Experiments find that Fe (cubic, 298 K) has a saturation magnetisation of 2.15 T.

Experiments find that Co (P63/mmc, hcp, saturation at absolute zero, 0 K) has a saturation magnetisation of 1.817 T.

Experiment gives SrFe12O19 (magnetoplumbite (M-type)) a saturation magnetisation of 0.478 T.

Experiment gives Fe2O3 (maghemite (γ)) a saturation magnetisation of 0.524 T.

Experiments find that Y2.54Gd0.46Fe3.95Ga1.05O12 (Ia-3d, film, garnet, 298 K) has a saturation magnetisation of 0.014 T.

Experiments find that Gd2Fe17 (R-3m, Th2Zn17 type, 4.2 K) has a saturation magnetisation of 1.02 T.

Experiments find that PrFe11TiN1.6 (tetragonal) has a saturation magnetisation of 1.5 T.

Experiments find that Y3Fe5O12 (polycrystal, garnet, fully dense) has a saturation magnetisation of 0.178 T.

Experiment gives Li0.5Fe2.5O4 (spinel, 298 K) a saturation magnetisation of 0.39 T.

Experiments find that Sm0.4Y2.6Ga1.2Fe3.8O12 (Ia-3d, film, garnet, LPE epitaxial film on {111} Gd3Ga5O12) has a saturation magnetisation of 0.02 T.

Experiment gives Fe3Si (amorphous, film, approximate, as-deposited at high sputtering rate, 298 K) a saturation magnetisation of 1.18 T.

Experiments find that Ni (Fm-3m, film, fcc, electrodeposited film over 10 nm thick on GaAs(001)) has a saturation magnetisation of 0.608 T.